Reported measurements

According to lab measurements, CaSO4(H2O)2 (gypsum (selenite), 298 K) has a heat capacity of 186.02 J/(mol K).
According to lab measurements, Ca3(PO4)2 (β, whitlockite, 298 K) has a heat capacity of 227.82 J/(mol K).
In the laboratory, Cs (300 K) shows a heat capacity of 32.6 J/(mol K).
According to lab measurements, Sr2SiO4 (Pnma, orthorhombic, 298 K) has a heat capacity of 143.3 J/(mol K).